formula & method & hole mass [m_e] \\
\hline
GaAs (F-43m, zincblende, density-of-states, heavy holes, 77 K) & experiment & 0.45 \\
AlSb (light holes) & experiment & 0.15 \\
CdTe & experiment & 0.63 \\
GaP (cubic) & experiment & 0.6 \\
Si (light holes, 4 K) & experiment & 0.15 \\
GaAs (1.8e+20 carriers per cm³, optical effective mass, p-type) & experiment & 0.44 \\
Ge (Fd-3m, diamond, heavy holes, 4 K) & experiment & 0.347 \\
In2Te3 (α, 556 K) & experiment & 1.2 \\
InSb (F-43m, zincblende, split-off) & experiment & 0.1 \\
MnTe (hexagonal, in the basal plane) & experiment & 0.25 \\
InAs (F-43m, zincblende, heavy holes, 298 K) & experiment & 0.4 \\
GaSe (near valence band edge, from WKB analysis of decay constant in the gap, along c, 77 K) & experiment & 0.07 \\
ZnGeP2 (260 to 430 K) & experiment & 0.5 \\
Pb0.12Sn0.88Te (7.5e+20 carriers per cm³, electric susceptibility mass, p-type, 77 K) & experiment & 0.279 \\
CdSnAs2 (approximate value) & experiment & 0.1 \\
Ge (approximate, light holes) & experiment & 0.04 \\
InSb (F-43m, zinc blende, approximate, heavy holes) & experiment & 0.4 \\
Ge (Fd-3m, diamond, density-of-states, heavy and light bands combined) & experiment & 0.37 \\
InSb (heavy hole, along [100], 4 to 77 K) & experiment & 0.34 \\
Bi2Te3 (density-of-states, 77 K) & experiment & 0.51 \\
Ag2Te (p-type sample, from transport analysis assuming acoustic phonon scattering (r = 0)) & experiment & 0.17 \\
ZnSe (heavy holes) & experiment & 0.57 \\
PbTe (from low-temperature measurements, transverse) & experiment & 0.024 \\
Ge (p-type, cyclotron mass, light holes, 4 K) & experiment & 0.043 \\